Measured properties

- Ti (β, for N, 1173 to 1843 K): activation energy of diffusion (lab-measured) 1.4657 eV
- CaO (oxygen pressure 1.3e-4 atm, for Ca, 1273 to 1673 K): activation energy of diffusion (lab-measured) 1.5 eV
- Si (neutral-defect term of the doping-dependent diffusivity, for As): activation energy of diffusion (lab-measured) 3.44 eV
- PbO (red, for Pb): activation energy of diffusion (lab-measured) 0.58 eV
- KI (powder, for Tl, 415 to 480 K): activation energy of diffusion (lab-measured) 1.02 eV
- SiO2 (amorphous, film, 30Si implanted in excess into isotopically pure oxide, for Si): activation energy of diffusion (lab-measured) 4.74 eV
- Ge (for Ag, 1043 to 1193 K): activation energy of diffusion (lab-measured) 2.23 eV
- Ni (fcc, for T, 125 to 160 K): activation energy of diffusion (lab-measured) 0.4 eV